Measured properties

## SeOF2NbF5 (orthorhombic)
Measured results
unit cell: a = 8.02 Å, b = 7.13 Å, c = 11.09 Å

## Au0.375In0.625Li (ordered Zintl phase)
Measured results
unit cell: a = 6.549 Å

## Cs8Ta6O19 (I4/m, tetragonal)
Measured results
unit cell: a = 9.859 Å, c = 14.033 Å

## CdFeSnS4
Measured results
unit cell: a = 10.61 Å

## Pb6(TeO3)5(SO3S) (hexagonal)
Measured results
unit cell: c = 11.668 Å

## La0.79Ca0.21MnO3 (polycrystal, pseudocubic monoclinic subcell, slow-cooled in air, Mn valence 3.266)
Measured results
unit cell: a = 3.888 Å, b = 3.885 Å, c = 3.877 Å

## Mn0.61V0.26S (Fm-3m, α, quenched from 1150 C)
Measured results
unit cell: a = 5.18 Å

## Mg2MnO2(BO3) (fredrikssonite)
Measured results
unit cell: a = 9.18 Å, b = 12.555 Å, c = 2.954 Å

## LaCl3(H2O)7 (triclinic Delauny cell, Z=2, 298 K)
Measured results
unit cell: a = 8.18 Å, b = 10.44 Å, c = 8.03 Å

## GdCo5
Measured results
unit cell: a = 4.976 Å, c = 3.973 Å

## V2O3 (monoclinic)
Measured results
unit cell: a = 7.255 Å, b = 5.002 Å, c = 5.548 Å

## GeO2 (P3121, trigonal)
Measured results
unit cell: a = 4.985 Å, c = 5.648 Å

## YbNi4B (P6/mmm, 298 K)
Measured results
unit cell: c = 6.929 Å

## ZnSnO3 (R-3, powder, ilmenite)
Measured results
unit cell: a = 5.284 Å, c = 14.091 Å

## Li3P (P63/mmc)
Measured results
unit cell: a = 4.272 Å, c = 7.594 Å

## La2Hf2O7 (Fm-3m, powder, defect fluorite, calcined at 800 °C, nanocrystalline)
Measured results
unit cell: a = 5.333 Å

## LiSrNb2O6F (I4/mmm, Dion-Jacobson)
Measured results
unit cell: a = 3.83 Å, c = 20.837 Å

## Ti (Fm-3m, film, fcc, nanocrystalline, ECR plasma sputtered on NaCl)
Measured results
unit cell: a = 4.116 Å

## MgLiBi
Measured results
unit cell: a = 6.75 Å

## LaFeO3 (orthorhombic Pbnm)
Measured results
unit cell: a = 5.548 Å, b = 5.557 Å, c = 7.851 Å

## H3PO4 (monoclinic, 298 K)
Measured results
unit cell: b = 4.85 Å

## Ag3PO4 (H2_1 type)
Measured results
unit cell: a = 6.01 Å

## RhAl (Pm-3m, CsCl type)
Measured results
unit cell: a = 2.99 Å

## Mg0.9225Pb0.0775 (P63/mmc, A3, solid solution limit)
Measured results
unit cell: a = 3.215 Å, c = 5.244 Å